Laboratory data

## Dy (polycrystal, α, 298 K)
Measured results
resistivity: 92.6 μΩ cm

## Zn (printed as conductivity)
Measured results
resistivity: 5.92 μΩ cm

## TiC (Fm-3m, B1)
Measured results
resistivity: 68 μΩ cm

## Ni (polycrystal, soft-annealed commercially pure nickel)
Measured results
resistivity: 8.5 μΩ cm

## Al2Mg3 (298 K)
Measured results
resistivity: 92.3 μΩ cm

## Ni (fcc, pure nickel, derived from samples of different purity, 600 K)
Measured results
resistivity: 25.2 μΩ cm

## Ga (principal value rho33, along Z3, 298 K)
Measured results
resistivity: 7.87 μΩ cm

## YBa2Cu3O7 (film, at 87 GHz; oxygen content 7-δ, δ not stated; unirradiated epitaxial film, in the basal plane, 300 K)
Measured results
resistivity: 220 μΩ cm

## Tm (P63/mmc, hcp)
Measured results
resistivity: 70 μΩ cm

## VC0.87 (Fm-3m, B1 (NaCl))
Measured results
resistivity: 78 μΩ cm

## Sr (electrical conductivity)
Measured results
resistivity: 13 μΩ cm

## Ni0.779Fe0.149Cu0.047Mo0.025 (4Mo-5Cu-77Ni-Fe wt%)
Measured results
resistivity: 58 μΩ cm

## NbC (cubic)
Measured results
resistivity: 19 μΩ cm

## Pd (face-centered cubic, 293 K)
Measured results
resistivity: 10.54 μΩ cm

## Sn (gray, α, conductivity, intrinsic, 298 K)
Measured results
resistivity: 333.3 μΩ cm

## Pd (273 K)
Measured results
resistivity: 9.85 μΩ cm

## Cu0.854Zn0.146 (polycrystal, 273 K)
Measured results
resistivity: 4.37 μΩ cm

## Tc (293 K)
Measured results
resistivity: 14.9 μΩ cm

## Ga (along a, 293 K)
Measured results
resistivity: 54.3 μΩ cm

## Mg (polycrystalline average from single-crystal data, 295 K)
Measured results
resistivity: 4.3 μΩ cm

## Fe (99.8% Fe, 298 K)
Measured results
resistivity: 9.9 μΩ cm

## V5Si3 (tetragonal)
Measured results
resistivity: 114.5 μΩ cm

## VC0.77 (cubic, 298 K)
Measured results
resistivity: 136 μΩ cm

## NiSi (film, approximate value)
Measured results
resistivity: 16 μΩ cm